Laboratory data

Measurements on Pb14Sb30O5S54 (scainiite, monoclinic) yield a monoclinic angle β of 104 °. Measurements on Er2Si2O7 (powder, type C (monoclinic)) yield a monoclinic angle β of 102 °. By experiment, one obtains for CePO4 (monazite) a monoclinic angle β of 104 °. Measurements on Er3Ni19B10 (298 K) yield a monoclinic angle β of 91 °. Measurements on Li2CoSnS4 (monoclinic) yield a monoclinic angle β of 90 °. Measurements on KEuSiS4 (monoclinic) yield a monoclinic angle β of 108 °. Measurements on WO2 (monoclinic) yield a monoclinic angle β of 119 °. By experiment, one obtains for HfO2 (monoclinic) a monoclinic angle β of 99 °. Measurements on Ca2B5O8(OH)2Cl (hilgardite) yield a monoclinic angle β of 90 °. By experiment, one obtains for Zn3BPO7 (monoclinic) a monoclinic angle β of 120 °. By experiment, one obtains for Yb2(OH)4SO4 (powder) a monoclinic angle β of 100 °. Measurements on Na13H3Cu4(H2O)2(CuW9O34)2(H2O)39 yield a monoclinic angle β of 94 °.